As measured, ErPO4 is found to have a melting point of 2150 °C. CrO3 was studied experimentally, and its melting point equals 185 °C. PbGeO3 was studied experimentally, and its melting point equals 786 °C. YbF3 (Pnma, YF3 type) was studied experimentally, and its melting point equals 1160 °C. Na2ZrCl6 was studied experimentally, and its melting point equals 646 °C. As measured, MgO (Fm-3m, rocksalt) is found to have a melting point of 2820 °C. As measured, CaAl12O19 (incongruent) is found to have a melting point of 1830 °C. HfO2 was studied experimentally, and its melting point equals 2800 °C. As measured, H3BO3 (triclinic) is found to have a melting point of 171 °C. BaCdGeS4 (orthorhombic, congruent) was studied experimentally, and its melting point equals 921 °C. As measured, ThO2 is found to have a melting point of 3320 °C. NOCl (solid, triple point) was studied experimentally, and its melting point equals -60 °C. As measured, Sb3OCl13 is found to have a melting point of 85 °C. WC (P-6m2) was studied experimentally, and its melting point equals 2780 °C. As measured, Te (hexagonal (trigonal symmetry)) is found to have a melting point of 450 °C. CsMnCl3 was studied experimentally, and its melting point equals 585 °C.